When La0.60Sr0.40Fe0.15Mn0.85O3 (perovskite, maximum field 2 T, 10 K) is measured, the saturation moment per atom is 0.5772 μB.